Measured properties

## Mg6Al2(CO3)(OH)16(H2O)4 (hydrotalcite-2H)
Measured results
density: 2.05 g/cm³

## Cu (native copper, relative density)
Measured results
density: 8.95 g/cm³

## S (one of several solid forms)
Measured results
density: 2.08 g/cm³

## Ba2Ge2Te5 (orthorhombic)
Measured results
density: 5.755 g/cm³

## Rb2ThO3 (cubic, theoretical (X-ray) density)
Measured results
density: 6.069 g/cm³

## Na6W7O24(H2O)16 (given as specific gravity)
Measured results
density: 3.987 g/cm³

## Ca(IO3)2 (P21/c, lautarite, natural crystal)
Measured results
density: 4.59 g/cm³

## K14Al14Si14O56(H2O)28 (zeolite H, fully hydrated zeolite)
Measured results
density: 2.18 g/cm³

## Ba8Al16Ge30 (Pm-3n, type-I clathrate)
Measured results
density: 4.84 g/cm³

## MgFe1.98O4 (Fd-3m, spinel, theoretical full density)
Measured results
density: 4.523 g/cm³

## Ag2F (293 K)
Measured results
density: 8.75 g/cm³

## Cu2GeTe3 (tetragonal, experimental, not X-ray)
Measured results
density: 5.95 g/cm³

## NH4Cl (cubic, 290 K)
Measured results
density: 1.5279 g/cm³

## BN (P63mc, wurtzite)
Measured results
density: 3.487 g/cm³

## PbWO4 (P21/c, PbWO4-III, monoclinic, high-pressure phase)
Measured results
density: 9.19 g/cm³

## Xe (fcc)
Measured results
density: 3.77 g/cm³

## PbF4 (I4/mmm)
Measured results
density: 6.7 g/cm³

## CuHgSBr (orthorhombic, experimental density, 298 K)
Measured results
density: 6.57 g/cm³

## H8Si8O12 (293 K)
Measured results
density: 1.88 g/cm³

## As2O3 (P21/c, monoclinic)
Measured results
density: 4.14 g/cm³

## KClO3 (specific gravity relative to water)
Measured results
density: 2.35 g/cm³

## SrSO4 (celestine)
Measured results
density: 3.9 g/cm³

## Mg (873 K)
Measured results
density: 1.622 g/cm³

## TcF6
Measured results
density: 3.02 g/cm³

## Ag7GeSe5I (cubic, calculated from X-ray cell, 100 K)
Measured results
density: 6.799 g/cm³

## BF3NH3 (298 K)
Measured results
density: 1.86 g/cm³

## Y (given as specific gravity, 298 K)
Measured results
density: 4.46 g/cm³

## C (P63/mmc, graphite, 288 K)
Measured results
density: 2.267 g/cm³

## WBr3O
Measured results
density: 5.87 g/cm³

## SiC (ceramic, 6H, hot-pressed SiC-N grade, minor sintering additives, about 0.6 wt% O, 298 K)
Measured results
density: 3.22 g/cm³

## Si3N4 (α)
Measured results
density: 3.1884 g/cm³

## Ni(BrO3)2(H2O)6 (Pa-3, cubic)
Measured results
density: 2.6 g/cm³